formula	unit cell (measured)
RuSb (MnP type)	a = 5.961 Å, b = 3.702 Å, c = 6.58 Å
Cu2CdSnSe4 (tetragonal)	a = 5.832 Å
Cu1.4Te (P4/nmm, rickardite)	a = 3.97 Å, c = 6.11 Å
Mn3O(SeO3)3 (powder, 298 K)	a = 15.484 Å, b = 6.665 Å, c = 9.703 Å